compound	density (measured) [g/cm³]
Eu5Sn3S12 (orthorhombic, from X-ray cell)	5.536
Al (Fm-3m, fcc, 293 K)	2.69
Cu3LuS3 (P-3, trigonal)	6.44
SiC (P63mc, wurtzite, listed c/a implies six-layer (6H) cell)	3.211
AmH3 (trigonal)	9.76
CaB2O4 (Pccn, calciborite, directly measured, natural mineral)	2.88
Si3N4 (β, theoretical density from lattice)	3.187
Pd3Ag2S (P4332, coldwellite, calculated from X-ray cell)	9.9
Cs2Zn3S4 (Ibam, Cs2Mn3S4 type, directly measured density)	4.22
NaNO3 (293 to 298 K)	2.26
NbTe2 (hexagonal)	7.62
CaTiO(SiO4) (C2/c, titanite)	3.5
RbO2 (calculated from lattice constants)	3.07
S (α)	2.065
HfSi2 (Cmcm)	8.04
ZnAl2O4 (Fd-3m, spinel, X-ray density from cell)	4.607